Laboratory data

## KAlSi3O8 (orthoclase, natural mineral, first of two data sets)
Experimental results
elastic constant C25: -5.9 GPa

## LiAlSi2O6 (spodumene, 298 K)
Experimental results
elastic constant C25: -26.7 GPa